Reported measurements

NiAs0.5Sb0.5 (P63/mmc, NiAs type (B8)) by measurement -> unit cell a = 3.76 Å, c = 5.1 Å
YFe10W2 (I4/mmm, ThMn12 type) by measurement -> unit cell a = 8.55 Å, c = 4.78 Å
H2O (P41212, ice III, quenched, at atmospheric pressure, 100 K) by measurement -> unit cell a = 6.73 Å, c = 6.83 Å
HgBa2Ca2Cu3O8 by measurement -> unit cell a = 3.86 Å, c = 15.7 Å
Cu2MnAl (bcc, 298 K) by measurement -> unit cell a = 5.96 Å
Ag3Yb5 (I4/mcm, Cr5B3 type) by measurement -> unit cell a = 7.94 Å, c = 14.88 Å
Gd3AlC0.9 (Pm-3m, perovskite) by measurement -> unit cell a = 4.9 Å
SiO2 (low cristobalite, 293 K) by measurement -> unit cell a = 4.97 Å, c = 6.92 Å
Sn3Pb6Sb3FeS16 (potosiite, pseudo-tetragonal subcell, triclinic) by measurement -> unit cell c = 17.28 Å
Li0.4Zn0.6Mn0.4Cr1.6O4 (Fd-3m, cubic spinel) by measurement -> unit cell a = 8.33 Å
NaGaO2 (β-NaFeO2 type) by measurement -> unit cell a = 5.3 Å, b = 5.52 Å, c = 7.2 Å
(NH4)2(UO2)2(PO4)2(H2O)6 (P4/ncc, uramphite) by measurement -> unit cell a = 7.02 Å, c = 18.08 Å
Kr (Fm-3m, fcc, 4.2 K) by measurement -> unit cell a = 5.65 Å
PtHg4 (PtHg4 type, body-centered cubic) by measurement -> unit cell a = 6.18 Å
Cs3Sb (Fm-3m, cubic) by measurement -> unit cell a = 9.14 Å
P (orthorhombic, 298 K) by measurement -> unit cell a = 3.31 Å, b = 10.48 Å, c = 4.38 Å